Values from experiment

compound, source, core-level binding energy [eV]
"K2PtBr4 (Pt 4f7/2, for Pt)", measured, 72.8